Measured properties

Task: give the experimental result for SrO (for Sr-O).
Answer: bond length 2.6 Å

Task: give the experimental result for Cr2S3 (α (hP20), for Cr-S).
Answer: bond length 2.4 Å

Q: What bond length has been measured for S2NAlCl4 (first of two S-N distances, corrected for thermal motion, riding model, for S-N)?
A: 1.5 Å.

Q: What bond length has been measured for Nb (Im-3m, bcc, listed as atomic diameter, for Nb-Nb)?
A: 2.9 Å.

Task: give the experimental result for SrBr2 (distorted fluorite, for Sr-Br).
Answer: bond length 3.2 Å

Task: give the experimental result for Cs2Mo6Se6 (P63/m, Tl2Mo6Se6 type, shortest of the cation-chalcogen distances, for Cs-Se).
Answer: bond length 3.6 Å

Task: give the experimental result for Cr2Al (I4/mmm, tI6, for Cr-Cr).
Answer: bond length 2.4 Å

Task: give the experimental result for Mg(OH)2 (P-3m1, brucite, for O-H).
Answer: bond length 0.99 Å

Q: What bond length has been measured for LiZnN (F-43m, fluorite-derived, mean over 4 neighbours, for Li-N)?
A: 2.1 Å.

Task: give the experimental result for CsMnF3 (hexagonal, average over Mn-F bonds, for Mn-F).
Answer: bond length 2.1 Å

Q: What bond length has been measured for Zr (to 6 neighbours in adjacent layers, for Zr-Zr, 298 K)?
A: 3.2 Å.

Q: What bond length has been measured for C (P63mc, graphite, for C-C)?
A: 1.4 Å.